Values from experiment

compound & method & refractive index \\
\hline
LiF (at 10600 nm, 293 K) & experiment & 1.05 \\
Be4Si2O7(OH)2 (at 589 nm, bertrandite, middle principal value) & experiment & 1.593 \\
Be3Al2Si6O18 (at 589 nm, beryl, hydrothermal synthetic emerald, approximate, in the basal plane) & experiment & 1.577 \\
PbCO3 (at 589 nm, cerussite, anisotropic crystal) & experiment & 2.08 \\
Al2SiO5 (at 589 nm, kyanite, Cr-bearing, least principal value) & experiment & 1.714 \\
HgS (P3121, at 598.5 nm, cinnabar, in the basal plane) & experiment & 2.905 \\
Rb2SiF6 (at 589 nm) & experiment & 1.3534 \\
LiNaMn8Si10O28(OH)2 (at 589 nm, nambulite) & experiment & 1.71 \\
Ba(UO2)2(PO4)2(H2O)8 (at 589 nm, uranocircite, middle principal value) & experiment & 1.623 \\
MgSiO3 (at 589 nm, clinoenstatite, single value for anisotropic crystal) & experiment & 1.66 \\
La2O3 (film, at 550 nm) & experiment & 1.88 \\
TeO2 (P41212, at 1550 nm, paratellurite, in the basal plane) & experiment & 2.179 \\
Rh(NH3)5Cl3 (Pnma, at 589 nm, orthorhombic, least principal value) & experiment & 1.7 \\
Ag (film, at 10000 nm, evaporated) & experiment & 10.69 \\
Mg7Si8O22F2 (at 589 nm, cummingtonite, monoclinic, middle principal value) & experiment & 1.59 \\
FeSO4(H2O)5 (at 589 nm, least principal value) & experiment & 1.525 \\
Na0.4Ca0.6Al1.6Si2.4O8 (at 589 nm, plagioclase (labradorite), least principal value) & experiment & 1.559 \\
Ca2SiO4 (at 589 nm, α', greatest principal value) & experiment & 1.732 \\
Ta2O5 (film, at 632.8 nm) & experiment & 2.22 \\
MgSO4(H2O)6 (at 589 nm, hexahydrite, single listed index) & experiment & 1.453 \\
BaSO4 (Pnma, at 589 nm, barite, middle principal value, 298 K) & experiment & 1.638 \\
SiC (6H) & experiment & 2.67 \\
GaAs (high-frequency optical limit) & experiment & 3.3 \\
K2Nb1.88Ti0.10Zr0.02Si4O13.88F0.12 (P4bm, at 589 nm, rippite, along c) & experiment & 1.747 \\
SiO2 (polycrystal, at 589 nm, quartz, flint, microcrystalline) & experiment & 1.54 \\
Ca3Fe2(SiO4)3 (at 589 nm, andradite garnet, natural gem mineral) & experiment & 1.875 \\
NH4H2PO4 (at 656 nm, along c) & experiment & 1.4768 \\
V2O4(SO3)3(H2O)16 (at 589 nm, minasragrite, middle principal value) & experiment & 1.53 \\
LaF3 (P-3c1, approximate, 1-2% Nd-doped) & experiment & 1.6 \\
Mg5(BO3)O(OH)5(H2O)2 (at 589 nm, wightmanite, single value for biaxial crystal) & experiment & 1.603 \\
Na2Sn(OH)6 (at 589 nm, middle principal value) & experiment & 1.568 \\
Al2SiO5 (at 589 nm, sillimanite, greatest principal value) & experiment & 1.68 \\